Values from experiment

TiBr4 (cP40) | experimental | unit cell a = 11.3 Å
Cd (hexagonal, 293 K) | experimental | unit cell a = 2.979 Å, c = 5.617 Å